Laboratory data

Ce0.2Na0.8Fe2As2 (I4/mmm, ThCr2Si2 type) was studied experimentally, and its unit cell equals a = 3.841 Å, c = 12.239 Å.
Cu2SnS3 (monoclinic) was studied experimentally, and its unit cell equals c = 6.665 Å.
As measured, NaAlSiO4 (nepheline (β, hexagonal)) is found to have a unit cell of a = 10 Å, c = 8.38 Å.
Mn2.1Mg0.3Al0.6O4 (I41/amd, tetragonal spinel, along a) was studied experimentally, and its unit cell equals a = 5.74 Å.
PuO (Fm-3m, NaCl type) was studied experimentally, and its unit cell equals a = 4.95 Å.
Mn9(SiO4)4(OH)2 (jerrygibbsite, natural, about 13% of Mn replaced by Zn, Mg, Ca, Fe) was studied experimentally, and its unit cell equals a = 4.875 Å, b = 10.709 Å, c = 28.18 Å.
NdGdFe16Co (R-3m, powder, Th2Zn17 type, 298 K) was studied experimentally, and its unit cell equals a = 8.514 Å, c = 12.49 Å.
As measured, MgTe (P63mc, wurtzite (B4)) is found to have a unit cell of a = 4.53 Å, c = 7.36 Å.
(Pb4O1.5(OH)2.5)2Cu5(S2O3)4(S2O2OH)2(H2O)5 (hayelasdiite) was studied experimentally, and its unit cell equals a = 7.521 Å, b = 14.934 Å, c = 17.989 Å.
K2NbOF5(H2O) (monoclinic) was studied experimentally, and its unit cell equals a = 6.241 Å, b = 6.197 Å, c = 17.935 Å.
La2S3 (I-43d, γ, Th3P4-defect structure) was studied experimentally, and its unit cell equals a = 8.731 Å.
Ni5P2 (powder, LT, Ni5P2 type, 298 K) was studied experimentally, and its unit cell equals c = 12.322 Å.
As measured, BaTiO3 (powder, tetragonal, unmilled) is found to have a unit cell of a = 3.988 Å, c = 4.038 Å.
As measured, Tb (α', orthorhombic, α'Dy type, low-temperature phase, below room temperature) is found to have a unit cell of a = 3.605 Å, b = 6.244 Å, c = 5.706 Å.
As measured, NaBH4 is found to have a unit cell of a = 6.17 Å.
Cs2Pd3S4 was studied experimentally, and its unit cell equals a = 6.275 Å, b = 14.02 Å, c = 6.166 Å.
As measured, Lu2Cl2C (P-3m1, 1T) is found to have a unit cell of a = 3.597 Å, c = 9.092 Å.
As measured, Ce0.9Gd0.1O1.95 (Fm-3m, fluorite) is found to have a unit cell of a = 5.423 Å.
As measured, DyFe3H3.0 is found to have a unit cell of a = 5.31 Å, c = 26.59 Å.
UAl0.7Fe1.3 (P63/mmc, MgZn2 type (C14), quenched from 675 C) was studied experimentally, and its unit cell equals a = 5.212 Å, c = 8.036 Å.
As measured, Cu2CdSiS4 (low-temperature, orthorhombic) is found to have a unit cell of a = 7.6 Å.
As measured, Ba19In9N9 (monoclinic) is found to have a unit cell of a = 57.334 Å, b = 7.91 Å, c = 10.199 Å.
TiOF (P42/mnm, rutile) was studied experimentally, and its unit cell equals a = 4.651 Å, c = 3.013 Å.
MnO (manganosite) was studied experimentally, and its unit cell equals a = 4.445 Å.
As measured, Gd2O2SO4 (powder, orthorhombic) is found to have a unit cell of b = 4.058 Å.
Pb6Sb2Bi6Se18 (orthorhombic) was studied experimentally, and its unit cell equals a = 14.43 Å, b = 21.42 Å, c = 3.9 Å.
As measured, Ba(La0.5Nb0.5)O3 (tetragonal perovskite) is found to have a unit cell of a = 8.607 Å, c = 8.69 Å.
As measured, Pd11Te2Se2 (Fd-3m, miessiite, cubic) is found to have a unit cell of a = 12.448 Å.
As measured, CsSc(B2P3O11(OH)3) (orthorhombic) is found to have a unit cell of b = 18.34 Å.
As measured, Zr3MgO7 (Fm-3m, fluorite type) is found to have a unit cell of a = 5.07 Å.
As measured, Cu0.7Mg0.3(OH)1.5Cl0.5 (CdI2 type) is found to have a unit cell of a = 3.14 Å, c = 5.8 Å.
VCsHP3O10 was studied experimentally, and its unit cell equals a = 12.087 Å, b = 8.777 Å, c = 8.944 Å.